compound	Schottky barrier for electrons (measured) [eV]
ZnS (vacuum-cleaved, with Au)	2
Si (n-type, cleaved surface, with Ag)	0.76